Values from experiment

compound, source, density [g/cm³]
"Dy1.2Fe4Si9.8 (X-ray density, 533 K)", measured, 5.518
"FeSb2S4 (Pnma, berthierite, calculated from X-ray cell)", measured, 4.645
"SiO2 (α-cristobalite, 298 K)", measured, 2.335
"Na2SO4 (Fddd, thenardite, approximate, varies slightly with locality)", measured, 2.66
"Cu0.805Zn0.195 (Fm-3m, α (fcc))", measured, 8.67
KCl (150 K), measured, 2.015
"ZrO2 (P21/c, monoclinic, phase obtained by shock compression)", measured, 5.74
"Na2Cu(CO3)2(H2O)3 (P21/c, chalconatronite, calculated from X-ray cell)", measured, 2.31
"Ba3ZnNb2O9 (perovskite, theoretical density from lattice constants)", measured, 6.515
"Ge2Bi2Te5 (trigonal, calculated from lattice parameters, 87 K)", measured, 7.28
Li7Si2 (Pbam), measured, 1.292
"LaB6 (nominal MB6, borothermal reduction)", measured, 4.717
TiO2 (brookite), measured, 4.12
MgAl2O4 (spinel), measured, 3.7
"PbS (Fm-3m, rock-salt, 300 K)", measured, 7.6
"Ba2Cu2Fe12O22 (Y-type, X-ray density)", measured, 5.45